WC (mean value, binder-free hard metal) was studied experimentally, and its Young's modulus equals 708.04 GPa.

SiC (ceramic, typical engineering ceramic) was studied experimentally, and its Young's modulus equals 350 GPa.